## Ag (annealed, 293 K)
Experimental results
resistivity: 1.6 μΩ cm

## Cu (not hard-drawn)
Experimental results
resistivity: 1.8 μΩ cm

## Ni0.49Fe0.51 (approximate composition, typical value)
Experimental results
resistivity: 35 μΩ cm

## Fe0.532Ni0.468 (composition converted from nominal wt% Ni)
Experimental results
resistivity: 48 μΩ cm

## Rh (Fm-3m, fcc, 295 K)
Experimental results
resistivity: 4.8 μΩ cm

## Mo (electrical conductivity)
Experimental results
resistivity: 5.3 μΩ cm

## CoB (298 K)
Experimental results
resistivity: 76 μΩ cm

## Fe (pure, 293 K)
Experimental results
resistivity: 9.6 μΩ cm

## W (bcc, 273 K)
Experimental results
resistivity: 4.9 μΩ cm

## Co (polycrystal, annealed, 99.9% Co, 293 K)
Experimental results
resistivity: 6.2 μΩ cm

## Mg (hexagonal, along c, 298 K)
Experimental results
resistivity: 3.8 μΩ cm

## Fe (commercial purity, typical value, 298 K)
Experimental results
resistivity: 9.7 μΩ cm

## Nb (bcc)
Experimental results
resistivity: 15 μΩ cm

## Pt0.823Ru0.177 (10% Ru taken as weight percent, 293 K)
Experimental results
resistivity: 43 μΩ cm

## Au (298 K)
Experimental results
resistivity: 2.4 μΩ cm

## Zn (293 K)
Experimental results
resistivity: 6.2 μΩ cm

## MoSi2 (ceramic, 0-10% porosity, 293 K)
Experimental results
resistivity: 22 μΩ cm

## PdSi (film, electron-beam reacted film on Si)
Experimental results
resistivity: 20 μΩ cm

## UN (Fm-3m, rock salt)
Experimental results
resistivity: 208 μΩ cm

## Pt (conductivity, 673 K)
Experimental results
resistivity: 26 μΩ cm

## Tm (P63/mmc, polycrystal, hcp, 298 K)
Experimental results
resistivity: 76 μΩ cm

## Fe0.011Ni0.989 (1 wt% Fe, 300 K)
Experimental results
resistivity: 8.1 μΩ cm

## VC0.44 (hexagonal, 293 K)
Experimental results
resistivity: 165 μΩ cm

## Au (293 K)
Experimental results
resistivity: 2.2 μΩ cm

## Nb5Si3
Experimental results
resistivity: 40 μΩ cm

## Fe73.7Si16.6Al9.7 (Sendust, nominal composition from wt%)
Experimental results
resistivity: 80 μΩ cm

## Cu (99.99% pure, 298 K)
Experimental results
resistivity: 1.7 μΩ cm

## Lu (hcp, 298 K)
Experimental results
resistivity: 58 μΩ cm

## Cu (printed as conductivity, 300 K)
Experimental results
resistivity: 2 μΩ cm

## Cd (273 K)
Experimental results
resistivity: 7.1 μΩ cm

## Cu (standard annealed copper, 293 K)
Experimental results
resistivity: 1.7 μΩ cm

## Th (α, value at 4 K subtracted, 300 K)
Experimental results
resistivity: 14 μΩ cm